V3Ni is a metal, with no band gap.

V3Ir has a band gap of 0 eV. It is a metal.